Experimental results

composition, source, magnetic order
NdOs4As12 (filled skutterudite), experimental, ferromagnetic
"HoCrO3 (orthorhombic, canted)", experimental, antiferromagnetic
"Sr2IrO4 (canted, with weak ferromagnetic component)", experimental, antiferromagnetic
Fe2N (ζ (orthorhombic)), experimental, antiferromagnetic
"CaCrO3 (perovskite, canted)", experimental, antiferromagnetic
"CoSO4 (Cmcm, powder, α, non-collinear)", experimental, antiferromagnetic
"RbFeBr3 (P63cm, powder)", experimental, antiferromagnetic
Mn0.3Co0.7F2, experimental, antiferromagnetic
CePdIn (Fe2P type), experimental, antiferromagnetic
Nd2NiB10 (Pbam), experimental, antiferromagnetic
"NdRh2Si2 (I4/mmm, ThCr2Si2 type)", experimental, antiferromagnetic
"Pr0.5Ca0.5MnO3 (perovskite, charge-ordered insulating state)", experimental, antiferromagnetic